Laboratory data

In the laboratory, La2O3 (hexagonal) shows a static permittivity of 30.